Researchers measured Li2SO4(H2O) (monoclinic, 298 K) and found that its elastic constant C35 is -2.54 GPa.